## SmS (against EuF3 source; semiconducting phase, for Sm, 298 K)
Experimental results
isomer shift: -0.72 mm/s